Mg (mean value, about room temperature to 100 C) | lab-measured | heat capacity 25.4 J/(mol K)